As measured, Cu (polycrystal, rolled, approximate, 298 K) is found to have a bulk modulus of 140 GPa.